Measured properties

When PuC (Fm-3m, NaCl type) is measured, the unit cell is a = 4.97 Å.
When TiCo2 (TiCo2(c), cubic) is measured, the unit cell is a = 6.69 Å.
When La1.85Sr0.15CuO4 (I4/mmm, powder, tetragonal La-214) is measured, the unit cell is a = 3.78 Å, c = 13.2 Å.
Researchers measured CsTiSi2O6.5 (Ia-3d, pollucite) and found that its unit cell is a = 13.84 Å.